Reported measurements

In the laboratory, Fe2O3 (α, mineral) shows a density of 5.24 g/cm³.
According to lab measurements, K2Ca(SO4)2(H2O) (P21/m, syngenite, calculated from X-ray cell) has a density of 2.597 g/cm³.
According to lab measurements, Fe2SiO4 (fayalite (olivine)) has a density of 4.388 g/cm³.
According to lab measurements, Cu3AsS4 (Pmn21, enargite, natural mineral) has a density of 4.45 g/cm³.
According to lab measurements, C (graphite, specific gravity) has a density of 2.25 g/cm³.
In the laboratory, Sb (given as specific gravity, 293 K) shows a density of 6.691 g/cm³.
In the laboratory, NaAlSi2O6(H2O) (analcime, specific gravity of natural mineral) shows a density of 2.27 g/cm³.
According to lab measurements, Zn4(PO4)2(OH)2(H2O)3 (spencerite, calculated from lattice constants) has a density of 3.253 g/cm³.
In the laboratory, SiO2 (amorphous, film, deposited by ethyltriethoxysilane pyrolysis at 825 C) shows a density of 2.14 g/cm³.
According to lab measurements, UTeN (P4/nmm, PbFCl type, measured directly, not X-ray density) has a density of 10.24 g/cm³.
In the laboratory, K3PO4 (orthorhombic, printed as specific gravity, 290 K) shows a density of 2.564 g/cm³.
According to lab measurements, HgO (298 K) has a density of 11.14 g/cm³.